{"formula": "GaInP2 (film, split-off to uppermost valence band, CuPt-B order parameter 0.45, 298 K)", "source": "measured", "spin-orbit splitting of the valence band [meV]": 105}
{"formula": "CuCl (F-43m, zincblende, negative: Γ7 doublet above Γ8 quartet)", "source": "measured", "spin-orbit splitting of the valence band [meV]": -63}
{"formula": "Ge (approximate, at the direct absorption edge)", "source": "measured", "spin-orbit splitting of the valence band [meV]": 300}
{"formula": "Cu2ZnSiSe4 (Pmn21, wurtz-stannite, from valence band splittings by quasi-cubic model)", "source": "measured", "spin-orbit splitting of the valence band [meV]": 108}